- NiTe (hexagonal, 298 K): standard entropy (experimental) 80 J/(mol K)
- W (298 K): standard entropy (experimental) 33 J/(mol K)